formula & method & unit cell \\
\hline
FeAsS (E0_7 type) & experiment & a = 9.5 Å, b = 5.7 Å, c = 6.4 Å \\